As measured, Nb3Au0.15Pt0.85 (Pm-3n, polycrystal, W3O type (cP8)) is found to have a unit cell of a = 5.17 Å.